Laboratory data

Si (n-type, annealed contact, with Mg2Si) | measured | Schottky barrier for electrons 0.52 eV
Si ((111) face, zero-bias barrier, vacuum-cleaved surface, with Pt) | measured | Schottky barrier for electrons 0.71 eV
GaAs ((100) face, MBE c(2x8) surface, with Ag) | measured | Schottky barrier for electrons 0.83 eV
SiC (P63mc, 4H, n-type, before anneal, with Ni) | measured | Schottky barrier for electrons 1.38 eV
GaAs ((110) face, n-type, clean UHV-cleaved surface, after 370 C anneal, with Ag, I-V) | measured | Schottky barrier for electrons 0.91 eV
SiC (n-type, highest reported value, with Au, 300 K) | measured | Schottky barrier for electrons 1.4 eV
SiC (P63mc, film, 4H, n-type epilayer 20 um, with Ni, 298 K) | measured | Schottky barrier for electrons 1.78 eV
GaAs ((110) face, n-type, metal deposited in situ on UHV-cleaved surface, with Au) | measured | Schottky barrier for electrons 0.92 eV
Ga2O3 ((-201) face, β, approximate, polar interface, with PdCoO2) | measured | Schottky barrier for electrons 1.8 eV
In0.52Al0.48As (n-type, surface phosphidized by phosphine plasma, with Au) | measured | Schottky barrier for electrons 0.86 eV
In0.46Ga0.54P (film, n-type Si-doped, zero bias, extrapolated to 0 K, non-ideal diode with interface layer, with In) | measured | Schottky barrier for electrons 0.75 eV
Si (n-type, approximate, with Au, 300 K) | measured | Schottky barrier for electrons 0.8 eV
Si (n-type, zero bias, with Ag, 298 K) | measured | Schottky barrier for electrons 0.78 eV
Si (n+ Si contact, with Al) | measured | Schottky barrier for electrons 0.72 eV
Si ((111) face, n-type Si, hydrogen-passivated surface, degenerate n-type Bi2Se3, with Bi2Se3) | measured | Schottky barrier for electrons 0.31 eV
GaAs ((100) face, effective, 0.1 V reverse bias, n-type, HCl-treated surface, with Ni) | measured | Schottky barrier for electrons 0.79 eV
Si (n-type, with Cu) | measured | Schottky barrier for electrons 0.8 eV
Si ((111) face, flat-band barrier, vacuum-cleaved surface, with Cu) | measured | Schottky barrier for electrons 0.75 eV
SiC (P63mc, (0001) face, 4H, n-type, contact annealed at 500 C, with Ti0.58W0.42) | measured | Schottky barrier for electrons 1.18 eV
GaAs (film, 1e+16 carriers per cm³, MOCVD-grown GaAs, metal deposited in UHV, with Ag) | measured | Schottky barrier for electrons 0.99 eV
Si ((111) face, n-type Si, polycrystalline metal, with Pb) | measured | Schottky barrier for electrons 0.61 eV
SiC (P63mc, 4H, n-type, unannealed contact, with Ti) | measured | Schottky barrier for electrons 0.96 eV
Si ((100) face, approximate; Au film deposited at 25 °C, unannealed, with Au) | measured | Schottky barrier for electrons 0.81 eV
Ga2O3 (C2/m, β, n-type, e-beam evaporated contact, ideality factor 1.45, with Ir) | measured | Schottky barrier for electrons 1.29 eV